Task: give the experimental result for Sn (atomization enthalpy at 298 K, not 0 K, 298 K).
Answer: cohesive energy 301 kJ/mol

Q: What cohesive energy has been measured for Tl (standard enthalpy of atomisation)?
A: 186 kJ/mol.

Q: What cohesive energy has been measured for Zr (enthalpy of atomisation at 298 K, not 0 K, 298 K)?
A: 610 kJ/mol.

Task: give the experimental result for Nb (enthalpy of atomization).
Answer: cohesive energy 733 kJ/mol

Task: give the experimental result for Ce (enthalpy of atomisation at 298 K, not 0 K, 298 K).
Answer: cohesive energy 420 kJ/mol

Q: What cohesive energy has been measured for InSb (F-43m, zincblende, atomization enthalpy from thermochemical data, 298 K)?
A: 538 kJ/mol.

Task: give the experimental result for Ar (solid, standard sublimation enthalpy).
Answer: cohesive energy 7.6 kJ/mol

Task: give the experimental result for Zn (enthalpy of atomisation).
Answer: cohesive energy 131 kJ/mol

Q: What cohesive energy has been measured for Hf (standard enthalpy of atomisation from the element's standard state, not 0 K energy)?
A: 622 kJ/mol.

Q: What cohesive energy has been measured for Sn (atomisation enthalpy at 298 K, 298 K)?
A: 302 kJ/mol.

Q: What cohesive energy has been measured for Pt (standard enthalpy of atomization, 298 K)?
A: 566 kJ/mol.

Q: What cohesive energy has been measured for Mn (atomization enthalpy at 298 K, 298 K)?
A: 283 kJ/mol.